Experiment gives Sm0.6Sr0.4MnO3 (154Sm isotope; A-type antiferromagnetic clusters in magnetically inhomogeneous sample) a Néel temperature of 120 K. Experiments find that DyCoO3 (Pnma, GdFeO3 type, canted antiferromagnetic order of Dy moments) has a Néel temperature of 3.6 K.